Laboratory data

formula, source, band gap [eV]
Tb2O3, experimental, 3.7
"CdTe (direct, mainly room-temperature values)", experimental, 1.5
"CdS (zincblende, direct, approximate)", experimental, 2.4
InAs (undoped), experimental, 0.33
"SiC (R3m, 15R, exciton energy gap, binding energy not added, 300 K)", experimental, 2.95
"PtSb2 (Pa-3, pyrite, thermal gap, extrapolated to 0 K from intrinsic carrier concentration, Hall effect and resistivity)", experimental, 0.11
"GaAs0.08Sb0.92 (polycrystal, photoconductivity, 210 K)", experimental, 0.68
"C (polycrystal, diamond, CVD film)", experimental, 5.5
"InSb (direct, 300 K)", experimental, 0.2
"PbTe (direct, at L point, 290 K)", experimental, 0.32
"Se (P3121, hexagonal, 300 K)", experimental, 1.8
"CuInSe2 (B exciton energy plus binding energy, p-type, photoluminescence, 1.5 K)", experimental, 1.06
"BaO (direct, at X, 2 K)", experimental, 3.98
CsInSnSe4 (cubic), experimental, 2.02
Cd0.54Be0.46Se (direct), experimental, 2.65
"AlP (indirect, X minimum, 300 K)", experimental, 2.45
CrSi2, experimental, 0.35
BiMn2O5 (approximate value), experimental, 1.2
"PbSe (direct, 300 K)", experimental, 0.28
"ZnO (approximate value, 298 K)", experimental, 3.3
"GaN (unstrained, undoped, free-exciton photoluminescence, 300 K)", experimental, 3.45
BaO, experimental, 3.8
"ZnS (F-43m, zincblende, 0 K)", experimental, 3.84
GaSb (298 K), experimental, 0.73